| formula | linear thermal expansion coefficient [10⁻⁶/K], lab-measured |
|---|---|
| U (orthorhombic, along c, 293 K) | 20 |
| NbC (293 to 1273 K) | 6.9 |
| Zr2P2O9 (along b, 298 to 873 K) | -5 |
| Pt0.826Rh0.174 (thermocouple alloy, 10 wt% Rh, 293 to 1073 K) | 9 |